According to lab measurements, Ir (293 K) has a Young's modulus of 518 GPa.
In the laboratory, CdTe (polycrystal, hot-pressed, 298 K) shows a Young's modulus of 36.5 GPa.